Reported measurements

Experiments find that LiTi2O4 (approximate) has a superconducting temperature of 13 K.